compound	magnetic order (measured)
LaCoO3 (film, epitaxial tensile strain on SrTiO3)	ferromagnetic
PbMn0.5Nb0.5O3 (perovskite, with weak ferromagnetism)	antiferromagnetic
LiFePO4 (Pnma, olivine)	antiferromagnetic
Cr2O3 (rhombohedral, corundum-related)	antiferromagnetic
Y2Ir2O7 (Fd-3m, pyrochlore)	antiferromagnetic
EuO (non-stoichiometric, oxygen-deficient)	ferromagnetic
LaBaCo2O5.5 (ordered perovskite, low-temperature state, with a weak FM-like fraction)	antiferromagnetic
KCrF3	antiferromagnetic